composition & method & unit cell \\
\hline
YbBO3 (P-6c2, vaterite-like) & experiment & a = 3.735 Å, c = 8.747 Å \\
LaFe12B6 (R-3m, SrNi12B6 type, 298 K) & experiment & a = 9.61 Å \\
CrAs (polycrystal, orthorhombic) & experiment & a = 6.208 Å, b = 5.652 Å \\
FeP (B31) & experiment & a = 5.208 Å, c = 5.812 Å \\
CuBa2Ca3Cu4O12 (Cu1234, nominal formula, oxygen deficient) & experiment & a = 3.856 Å, c = 17.993 Å \\
NaIO4 (I41/a, scheelite type) & experiment & a = 5.337 Å, c = 11.947 Å \\
CdSb (orthorhombic) & experiment & c = 8.509 Å \\
CaFe3Si2O8(OH) (ilvaite) & experiment & a = 8.78 Å, b = 12.99 Å, c = 5.85 Å \\
K2CdFe(NO2)6 & experiment & a = 10.17 Å \\
PbCO3 (cerussite) & experiment & a = 5.18 Å, b = 8.492 Å, c = 6.134 Å \\
CoCl2 (R-3m, CdCl2 type) & experiment & c = 17.43 Å \\
(NH4)2SnCl6 (Fm-3m, K2PtCl6 type) & experiment & a = 10.04 Å \\
ZnS (single lattice constant listed, cubic cell) & experiment & a = 5.409 Å \\
W2B (tetragonal) & experiment & a = 5.568 Å \\
Ti0.575Rh0.425 (Pm-3m, CsCl type, annealed 1200 C) & experiment & a = 3.1 Å \\
KAlSiO4 (kaliophilite) & experiment & a = 27.01 Å, c = 8.59 Å \\